Reported measurements

Measurements on SrTiO3 (powder, powder annealed at 1200 C) yield a density of 5.115 g/cm³.
By experiment, one obtains for NbB (theoretical (X-ray) density) a density of 7.5 g/cm³.
Measurements on NbN0.751 (tetragonal, 42.9 at.% N, nitrided powder, 300 K) yield a density of 8.32 g/cm³.
By experiment, one obtains for Na2SeO4 (290 K) a density of 3.21 g/cm³.
Measurements on Ag0.855Cd0.145 yield a density of 10.18 g/cm³.
Measurements on CsSc(SO4)2 (P321, trigonal, anhydrous alum type, 293 K) yield a density of 3.065 g/cm³.
By experiment, one obtains for Ca(UO2)3(CO3)(OH)6(H2O)3 (urancalcarite, X-ray density from cell) a density of 4.1 g/cm³.
Measurements on CdEr2S4 (Fd-3m, spinel, experimental) yield a density of 5.41 g/cm³.